Values from experiment

[measured] GaAs (F-43m, zincblende): zone-centre TO phonon = 267 cm⁻¹